Sc (hcp, 298 K) by measurement -> unit cell c = 5.273 Å
TeO2 (paratellurite, tetragonal) by measurement -> unit cell a = 4.81 Å, c = 7.613 Å